Reported measurements

Al5(PO4)3SO4(OH)4(H2O)4 (kribergite) by measurement -> density 1.92 g/cm³
Cr2O3 (ceramic, listed as bulk density) by measurement -> density 5.21 g/cm³
Fe4As5O13 (schneiderhoehnite) by measurement -> density 4.3 g/cm³
Na3CaPSiO7 (P2/c, clinophosinaite, X-ray density from cell) by measurement -> density 2.84 g/cm³
TiCl2 (P-3m1, CdI2 type) by measurement -> density 3.06 g/cm³
MoNiP (P-62m, ordered Fe2P (C22) type, measured density) by measurement -> density 8.26 g/cm³
MnCa6(Be2OOH)2(Si3O10)2 (harstigite) by measurement -> density 3.16 g/cm³
La2S3 (cubic) by measurement -> density 4.99 g/cm³
NaPO3 (amorphous, melt-quenched glass) by measurement -> density 2.51 g/cm³
Cu3Ga5Se9 by measurement -> density 5.33 g/cm³
TiO (fcc) by measurement -> density 4.888 g/cm³
Ti (α, 298 K) by measurement -> density 4.505 g/cm³
CsICl2 by measurement -> density 3.86 g/cm³
CaO (cubic, 298 K) by measurement -> density 3.25 g/cm³
W (fiber, 12 um diameter) by measurement -> density 19.3 g/cm³
Ca4MgAl4(PO4)6(OH)4(H2O)12 (C2/c, montgomeryite, natural mineral, Etta mine) by measurement -> density 2.46 g/cm³